Reported measurements

SnI4 | experimental | heat of fusion 18.1 kJ/mol